Measurements on Mg2Al4Si5O18 (cordierite) yield a refractive index of 1.5.

Measurements on GaAs (infrared material) yield a refractive index of 3.276.

Measurements on Al2O3 (R-3c, at 589 nm, corundum, natural gem, along c) yield a refractive index of 1.762.

Measurements on (ZrO2)0.91(Y2O3)0.09 (at 589 nm) yield a refractive index of 2.1768.

By experiment, one obtains for Na2SO4(H2O)10 (at 589 nm, mirabilite) a refractive index of 1.396.

By experiment, one obtains for LiNbO3 (at 3051.48 nm, grown from congruent melt, Li/Nb = 0.946, in the basal plane, 297.5 K) a refractive index of 2.1594.

By experiment, one obtains for BaZrSi3O9 (at 589 nm, bazirite, along c) a refractive index of 1.685.

By experiment, one obtains for (UO2)6(SO4)(OH)10(H2O)12 (at 589 nm, uranopilite, least principal value) a refractive index of 1.621.